Laboratory data

When CoO (cubic (fcc)) is measured, the Néel temperature is 291 K.

Researchers measured FeOF (P42/mnm) and found that its Néel temperature is 315 K.

When Ca2Fe2O5 is measured, the Néel temperature is 725 K.

Researchers measured VOSO4 (β) and found that its Néel temperature is 25 K.

When KCuF3 (polytype d) is measured, the Néel temperature is 22 K.

When ErNi2B2C is measured, the Néel temperature is 6.5 K.

Researchers measured BiFeO3 (R3c, rhombohedral perovskite) and found that its Néel temperature is 650 K.

When La2CuO4 (Cmce, orthorhombic Cmca, nearly stoichiometric crystal) is measured, the Néel temperature is 240 K.

Researchers measured YBa2Cu3O6.2 (second, lower transition where Cu(1) chain sites also order) and found that its Néel temperature is 40 K.

Researchers measured Mn0.5Co0.5O and found that its Néel temperature is 210 K.

Researchers measured LuFeO3 (perovskite, Fe sublattice ordering, slightly canted) and found that its Néel temperature is 622 K.

When HoCrO3 (lower of two ordering transitions, approximate) is measured, the Néel temperature is 12 K.

Researchers measured KMnF3 and found that its Néel temperature is 90 K.

When Li0.05Mn0.95Se (Fm-3m, NaCl type) is measured, the Néel temperature is 83 K.

When PrBa2Cu3O7 (Cu(2) sublattice) is measured, the Néel temperature is 285 K.

Researchers measured YbCrO3 (orthorhombic perovskite) and found that its Néel temperature is 118 K.

Researchers measured BiFeO3 (perovskite, G-type, incommensurate cycloidal) and found that its Néel temperature is 640 K.

When NdNiO3 (perovskite, first-order, coincides with insulator-metal transition) is measured, the Néel temperature is 201 K.

When UAs2 is measured, the Néel temperature is 283 K.

Researchers measured TbRhRuSi2 (onset of sine-modulated magnetic structure) and found that its Néel temperature is 27 K.

When FeSn is measured, the Néel temperature is 368 K.

Researchers measured Co3O4 (Fd-3m, spinel, bulk) and found that its Néel temperature is 30 K.

When O2 (α) is measured, the Néel temperature is 23.9 K.

Researchers measured NaMnCl3 (R-3, ilmenite type) and found that its Néel temperature is 8 K.